compound	optical gap (experimental) [eV]
EuO (optical absorption, 298 K)	1.1
FeSi2 (film, β, direct, ion-beam-synthesised continuous layer, optical transmission, 298 K)	0.9